Experimental results

- CaMnSiO4 (glauchroite, olivine type): unit cell (lab-measured) a = 4.944 Å, b = 11.19 Å, c = 6.529 Å
- TiAl (P4/mmm, γ, CuAu type): unit cell (lab-measured) c = 4.07 Å
- CaGa2S4 (orthorhombic): unit cell (lab-measured) a = 20.09 Å, b = 20.09 Å, c = 12.11 Å
- PbGeO3 (monoclinic): unit cell (lab-measured) a = 11.469 Å, b = 12.555 Å, c = 7.236 Å